Laboratory data

[measured] BaTiO3 (film, 10 nm thick epitaxially strained film, approximate): ferroelectric Curie temperature = 930 K